By experiment, one obtains for H2Se a heat of fusion of 2.515 kJ/mol.
By experiment, one obtains for Al (fcc) a heat of fusion of 10.47 kJ/mol.
By experiment, one obtains for NaAlSiO4 (metastable congruent melting) a heat of fusion of 49 kJ/mol.
By experiment, one obtains for TlF a heat of fusion of 13.89 kJ/mol.